Measured properties

compound	magnetic order (lab-measured)
Ca1.91Sr0.09RuO4 (Pbca, S-Pbca)	antiferromagnetic
CsNiF3 (P63/mmc, 2H perovskite, three-dimensional order below 2.65 K)	antiferromagnetic
Mn3Cu0.5Ge0.5N (powder, antiperovskite, Gamma5g spin structure, 15 K)	antiferromagnetic
TbRu2Ge2	antiferromagnetic
NpC (NaCl type, below 220 K)	ferromagnetic
HoSb (NaCl type)	antiferromagnetic
NiO (rocksalt (slightly distorted), AF2 ordering)	antiferromagnetic
La0.7Sr0.3Mn0.9Cr0.1O3 (R-3c, polycrystal)	ferromagnetic
GdVO4 (spins along tetragonal axis)	antiferromagnetic
NiF2 (P42/mnm, rutile, canted spins, weak ferromagnetic moment)	antiferromagnetic
GdBa2Cu3O7 (rare-earth moments, k=[1/2,1/2,1/2])	antiferromagnetic
NdFeSi2 (amplitude-modulated)	antiferromagnetic
MnTe2 (type I fcc order)	antiferromagnetic
KNi0.75Mn0.25F3 (nominal composition)	antiferromagnetic
K2Mn3(OH)2(VO4)2 (C2/m)	antiferromagnetic
La1.4Sr1.6Mn2O7 (ferromagnetic MnO2 bilayers, antiferromagnetic interlayer coupling)	antiferromagnetic
MnO (type II, k = [1/2 1/2 1/2], bulk)	antiferromagnetic
Ba2CoGe2O7 (weak in-plane ferromagnetic component)	antiferromagnetic
BaFe12O19 (hexaferrite)	ferrimagnetic
Co0.995Cr0.0033O (powder, rock-salt, cation-deficient solid solution)	antiferromagnetic
Fe3O4 (Fd-3m, magnetite, inverse spinel)	ferrimagnetic
PrSn3 (Pm-3m, AuCu3 type, type A)	antiferromagnetic
Tb1.98Y1.02Fe5O12 (Ia-3d, garnet)	ferrimagnetic
DyCl3(H2O)6	ferromagnetic
CeC2 (I4/mmm, tetragonal)	antiferromagnetic
MnTa2O6 (columbite)	antiferromagnetic
FeO (Fm-3m, rock salt)	antiferromagnetic
Fe0.98Rh0.02 (α)	ferromagnetic
CeC2 (tetragonal)	antiferromagnetic
TmS	antiferromagnetic
YMn2Ge2 (Mn sublattice)	antiferromagnetic
CaFe2As2 (spin-density wave, orthorhombic below the transition)	antiferromagnetic